Laboratory data

composition & method & standard entropy [J/(mol K)] \\
\hline
Ni3P (tetragonal, 298 K) & experiment & 106.3 \\
Ta2H (298 K) & experiment & 79.1 \\
NiB (298.15 K) & experiment & 30.13 \\
CdSb (Pbca, 298 K) & experiment & 92 \\
BaO (298.15 K) & experiment & 72.1 \\
LiBH4 (orthorhombic) & experiment & 76 \\
MgCl2 (298 K) & experiment & 90 \\
BaCO3 (II, witherite, 298 K) & experiment & 112.1 \\
Ba(BrO3)2(H2O) (monoclinic) & experiment & 288 \\
Al2SiO5 (Pnma, sillimanite, optimised to fit calorimetry and reversal experiments, 298 K) & experiment & 95.781 \\
HgI2 (α, tetragonal) & experiment & 184 \\
CaCl2 (298.15 K) & experiment & 113 \\
Cu(IO3)2(H2O) & experiment & 247.27 \\
TiC (298 K) & experiment & 24.23 \\
GaSb (F-43m, zincblende, 298 K) & experiment & 76.1 \\
CsClO4 (298 K) & experiment & 175.3 \\
CaCO3 (calcite, 298 K) & experiment & 92.95 \\
C60 (fullerene C60, 298 K) & experiment & 426 \\
Mg3Al2Si3O12 (Ia-3d, pyrope, assessed for consistency with phase equilibria, 298 K) & experiment & 266.36 \\
Al2SiO5 (kyanite, 298 K) & experiment & 85.6 \\
CuSO4(H2O)5 (298 K) & experiment & 301.25 \\
KAlSi3O8 (orthoclase) & experiment & 232.88 \\
MgV2O6 (298 K) & experiment & 160.7 \\
CsF (298 K) & experiment & 88 \\